TiO2 (ceramic, 293 K) | experimental | linear thermal expansion coefficient 6.8 10⁻⁶/K